Measured properties

compound	unit cell (experimental)
V (Im-3m, bcc, average of selected determinations, 298 K)	a = 3.024 Å
CdAl2S4 (Fd-3m, spinel, phase made at high pressure)	a = 10.24 Å
Th2In (I4/mcm, CuAl2 type)	a = 7.787 Å, c = 6.113 Å
SmCO3 (aragonite)	a = 8.58 Å, b = 5.97 Å, c = 5.09 Å
InAs0.4Sb0.6 (melt-grown and zone refined)	a = 6.34 Å
SrFe0.925S0.075O3 (Pm-3m, powder, cubic perovskite, oxygen-deficient (3-delta, delta not given), reduced by heating in N2 to 950 C)	a = 3.928 Å
Na4Ge2Se6(H2O)16 (monoclinic)	a = 9.894 Å, b = 11.781 Å, c = 12.225 Å
SiC (R3m, 33R)	c = 82.5 Å
Sb2NiO4	a = 8.367 Å, c = 5.922 Å
NbCl5 (NbCl5 type)	a = 18.3 Å, b = 17.96 Å, c = 5.888 Å
Co1.6Mg0.4SnO4 (Fd-3m, spinel)	a = 8.643 Å
FePt3 (Pm-3m, L1_2 cubic)	a = 3.86 Å
CsNbWO6 (powder, pyrochlore-related, 298 K)	a = 10.4 Å
Pr(OH)2Cl (1s monoclinic)	c = 6.82 Å
Rb8Ta6O19(H2O)14 (monoclinic)	a = 10.313 Å, b = 15.907 Å, c = 11.504 Å
MgAl2(PO4)2(OH)2 (lazulite)	a = 7.16 Å, b = 7.26 Å, c = 7.24 Å
Ca3Al2O6 (Pa-3, cubic)	a = 15.22 Å
AlAsO4 (hexagonal)	a = 5.04 Å, c = 11.24 Å
K2CdNi(NO2)6 (J2_1 or related type)	a = 10.3 Å
Li2MnO3 (monoclinic C2/m)	a = 4.926 Å, b = 8.527 Å, c = 5.028 Å
GaSb (298 K)	a = 6.095 Å
Nb3Si (Pm-3n, film, A15, chemical vapor deposited, up to 22.5 at.% Si)	a = 5.16 Å
Mg(OH)Cl (hexagonal indexing, a few weak lines unindexed)	a = 3.35 Å, c = 17 Å
Mg5Si2O10H2 (chondrodite)	a = 7.914 Å, b = 4.752 Å, c = 10.35 Å